ErBa2Cu3O7 (Er sublattice) | measured | magnetic order antiferromagnetic
Ir0.22Mn0.78 | measured | magnetic order antiferromagnetic